| compound | Curie temperature [K], lab-measured |
|---|---|
| La0.6Bi0.4MnO3 (Pnma, polycrystal, orthorhombic perovskite) | 103 |
| Pr0.5Ca0.5Mn0.97Ru0.03O3 | 213 |
| Mn3In (gamma brass, Cu5Zn8 type) | 583 |
| Gd67Co33 (amorphous) | 170 |
| Er (polycrystal) | 15 |
| Nd0.5Ca0.25Sr0.25MnO3 (Pnma, polycrystal, charge ordering at 214 K, above Curie temperature) | 155 |
| UGa2 | 126 |
| HoAl1.55Ni0.45 | 31 |
| NdCo12B6 (R-3m) | 159 |
| (Rh0.05Pd0.95)0.99Fe0.01 (Fm-3m, fcc) | 39 |
| Ho6Mn23 | 434 |
| URhSi (Pnma, powder, TiNiSi type) | 9.5 |
| Ni53Mn23.5Ga23.5 (polycrystal, as-spun ribbon, not annealed, incompletely crystallised, in 100 Oe) | 345 |
| Y3Co0.8Fe3.4Ge0.8O12 | 420 |
| Fe3Sn2 (approximate) | 660 |
| ErAl1.70Ni0.30 | 29 |
| NiFe2O4 (Fd-3m, inverse spinel, ferrimagnetic ordering temperature) | 863 |
| Sm3Fe5O12 | 562 |
| Gd1.1Fe10Mo2 (I4/mmm, polycrystal, ThMn12 type, nominal composition, dominant phase) | 410 |
| Ni52Mn25Ga23 (Fm-3m, L2_1 austenite) | 358 |
| Tb (ferromagnetic to helical transition) | 220 |
| La0.7Ca0.3MnO3 (polycrystal) | 218 |
| Ni49.95Mn25.9Ga20.2Co3.9 (I4/mmm, polycrystal, non-modulated tetragonal martensite, quenched from 1173 K) | 325 |
| MgFe2O4 (sample I) | 588 |